## KAlSi3O8 (sanidine)
Experimental results
unit cell: b = 12.9 Å, c = 7.1 Å

## Ni48.8Mn29.7Ga21.5 (14M martensite (seven-layer modulated))
Experimental results
unit cell: a = 6.19 Å, b = 5.8 Å, c = 5.539 Å

## Ho (P63/mmc, hcp)
Experimental results
unit cell: a = 3.578 Å, c = 5.626 Å

## ErFeO3 (powder, orthorhombic perovskite, Pbnm setting)
Experimental results
unit cell: a = 5.265 Å, b = 5.594 Å, c = 7.608 Å

## Tl3Ir(NO2)6 (cubic)
Experimental results
unit cell: a = 10.73 Å

## Nb0.99Cr0.01
Experimental results
unit cell: a = 3.28 Å

## Sr2Gd8Si6O26 (apatite)
Experimental results
unit cell: a = 9.47 Å, c = 6.97 Å

## Ni2MgSn (Fm-3m, D0_3)
Experimental results
unit cell: a = 6.097 Å

## YbRh1.4Sn4.6 (Pm-3n, Pr3Rh4Sn13 type)
Experimental results
unit cell: a = 9.676 Å

## Ho5Co6Sn18 (I41/acd, polycrystal, Tb5Rh6Sn18 type, 295 K)
Experimental results
unit cell: a = 13.578 Å, c = 27.104 Å

## TiC0.84 (fcc)
Experimental results
unit cell: a = 4.323 Å

## Gd (P63/mmc, hcp, 297 K)
Experimental results
unit cell: a = 3.633 Å

## K2ZnSi4O10
Experimental results
unit cell: a = 10.068 Å, b = 14.047 Å, c = 7.067 Å

## Na6(SO4)2CO3 (burkeite)
Experimental results
unit cell: a = 5.167 Å, b = 9.215 Å, c = 7.055 Å

## FeTaO4 (P42/mnm, rutile)
Experimental results
unit cell: a = 4.672 Å, c = 3.042 Å

## UAl8Fe4 (I4/mmm, ThMn12 type)
Experimental results
unit cell: a = 8.732 Å

## Er3InN (cubic)
Experimental results
unit cell: a = 4.737 Å

## AgGaGe4Se10 (orthorhombic)
Experimental results
unit cell: c = 7.21 Å

## InSe (R3m, γ-3R)
Experimental results
unit cell: a = 4 Å, c = 24.946 Å

## Sr2MnMoO6 (cubic double perovskite)
Experimental results
unit cell: a = 7.98 Å

## Fe3Zn10 (Γ, body-centred cubic)
Experimental results
unit cell: a = 8.97 Å

## Hf2Na(PO4)3 (R-3c, rhombohedral)
Experimental results
unit cell: a = 8.76 Å, c = 22.68 Å

## Mg2GeO4 (Fd-3m, spinel)
Experimental results
unit cell: a = 8.255 Å

## Mg2SiO4 (olivine, 297 K)
Experimental results
unit cell: a = 4.754 Å, b = 10.197 Å, c = 5.981 Å